Laboratory data

## Fe2Hf (congruent)
Lab-measured results
melting point: 1810 °C

## Ba2CuO3.1 (tetragonal, in oxygen)
Lab-measured results
melting point: 1020 °C

## Rb8Hg4(Se2)2(PSe4)4 (tetragonal, incongruent)
Lab-measured results
melting point: 413 °C

## USi (Pnma, B27, incongruent)
Lab-measured results
melting point: 1580 °C

## K2TaF7
Lab-measured results
melting point: 770 °C

## USb (Fm-3m, NaCl type)
Lab-measured results
melting point: 1850 °C

## PbS (rock salt)
Lab-measured results
melting point: 1110 °C

## COCl2
Lab-measured results
melting point: -126 °C

## CdSnAs2
Lab-measured results
melting point: 615 °C

## ZnIn2Te4 (defect chalcopyrite)
Lab-measured results
melting point: 802 °C

## TaC (Fm-3m, B1 (rock salt))
Lab-measured results
melting point: 3820 °C

## NbC (cubic, listed as melting or decomposition)
Lab-measured results
melting point: 3500 °C

## Ca2MgSi2O7 (P-421m, akermanite)
Lab-measured results
melting point: 1450 °C

## ZrS
Lab-measured results
melting point: 2100 °C

## Ba5Ga2Ge3Te12 (monoclinic, incongruent)
Lab-measured results
melting point: 817 °C

## TaC (NaCl type)
Lab-measured results
melting point: 3800 °C

## XeO2F2 (solid)
Lab-measured results
melting point: 31 °C

## RbBe2F5
Lab-measured results
melting point: 450 °C

## B2O3 (hexagonal, approximate)
Lab-measured results
melting point: 450 °C

## Pt (face-centered cubic)
Lab-measured results
melting point: 1770 °C

## Nd2S3 (γ)
Lab-measured results
melting point: 2010 °C

## AgI (β, cubic)
Lab-measured results
melting point: 558 °C

## NH4SnCl3
Lab-measured results
melting point: 206 °C

## Cu2CdGeS4 (incongruent)
Lab-measured results
melting point: 1020 °C

## Mo2B5 (rhombohedral, incongruent, peritectic)
Lab-measured results
melting point: 2200 °C

## Cu(NO3)2(H2O)6
Lab-measured results
melting point: 24 °C

## MgNi2 (P63/mmc, C36)
Lab-measured results
melting point: 1140 °C

## P3N3Br6
Lab-measured results
melting point: 192 °C

## KNbO3 (approximate)
Lab-measured results
melting point: 1100 °C

## Hf (β, cubic)
Lab-measured results
melting point: 2230 °C

## NaNO2
Lab-measured results
melting point: 288 °C

## Ag6SnS4Br2 (orthorhombic, incongruent)
Lab-measured results
melting point: 439 °C